Experimental results

Ag (film, at 400 nm, freshly evaporated) | experimental | reflectance 94.8 %
CdTe (F-43m, at 64935 nm, zincblende, reststrahlen peak at 154 cm-1, 80 K) | experimental | reflectance 98 %
NaCl (at 33000 nm, rock salt, residual-ray band) | experimental | reflectance 1.7 %
Mo (Im-3m, at 5000 nm, bcc) | experimental | reflectance 97.2 %
Ni (film, at 650 nm, freshly evaporated mirror coating, 293 K) | experimental | reflectance 66.5 %
Cu3AsS4 (at 700 nm, enargite, minimum) | experimental | reflectance 29 %
Pt (at 9000 nm, mainly polished surfaces, 298 K) | experimental | reflectance 95 %
Pb2Bi2S5 (Pnma, at 400 nm, cosalite, R2, higher polarised reflectance) | experimental | reflectance 49.7 %